Measured properties

[experimental] Co0.92Se (γ, 873 K result recalculated to 298 K with estimated heat capacity, 298 K): formation enthalpy = -57.4 kJ/mol